composition, source, magnetic order
CeNiBi2, experimental, antiferromagnetic
CeMg3, experimental, antiferromagnetic
"SmBa2Cu3O7 (rare-earth sublattice, superconducting, slightly oxygen-deficient)", experimental, antiferromagnetic
"La2CuO4 (collinear, four sublattices, weak ferromagnetic canting)", experimental, antiferromagnetic
"CrO2 (P42/mnm, rutile)", experimental, ferromagnetic
"MnGeO3 (R-3, ilmenite)", experimental, antiferromagnetic
FeRh (metamagnetic transition to ferromagnetic near 350 K), experimental, antiferromagnetic
"TbFeO3 (Fe moments canted, weak net moment along c)", experimental, antiferromagnetic
"CeAl2 (type-II, incommensurately modulated)", experimental, antiferromagnetic
"DySb (Fm-3m, NaCl type, type II, zero field)", experimental, antiferromagnetic
"Mn0.6Fe2.4O4 (Fd-3m, spinel)", experimental, ferrimagnetic
"Fe2O3 (R-3c, α, hematite, corundum structure, with weak parasitic ferromagnetism)", experimental, antiferromagnetic
Rh2NiGe, experimental, ferromagnetic
"Ni3Mn (Pm-3m, Cu3Au type, ordered)", experimental, ferromagnetic
Ca2RuO4 (Pbca), experimental, antiferromagnetic
"YMnO3 (P63cm, hexagonal)", experimental, antiferromagnetic
"Cd0.2Co0.85Ti0.05Fe1.9O4 (Fd-3m, spinel)", experimental, ferrimagnetic
AgCrSe2 (ferromagnetic Cr layers coupled antiferromagnetically), experimental, antiferromagnetic
NdVO3 (Pnma), experimental, antiferromagnetic
"DyCr6Al6 (I4/mmm, ThMn12 type)", experimental, antiferromagnetic
"MnSe2 (monolayer, MBE-grown on GaSe-seeded GaAs)", experimental, ferromagnetic
BaLa2Fe2O7, experimental, antiferromagnetic
TbCoSn, experimental, antiferromagnetic
"PrCo2B2 (I4/mmm, polycrystal, body-centred tetragonal)", experimental, ferromagnetic
"TbAlGa (P6/mmm, AlB2 type)", experimental, antiferromagnetic
"Cd0.2Co0.8Fe2O4 (Fd-3m, spinel)", experimental, ferrimagnetic
"Sn2Mn2O7 (P2/m, monoclinic layered perovskite)", experimental, ferromagnetic
Gd0.33Cu0.67 (amorphous), experimental, ferromagnetic
"CeCoGe3 (tetragonal, non-centrosymmetric)", experimental, antiferromagnetic
"Mn3GaN (Pm-3m, cubic antiperovskite, noncollinear triangular order in (111) planes)", experimental, antiferromagnetic
"Er (P63/mmc, hcp, conical, net moment along c)", experimental, ferromagnetic
"Pr0.65Sr0.15Ca0.2MnO3 (Pnma, polycrystal, orthorhombic perovskite)", experimental, ferromagnetic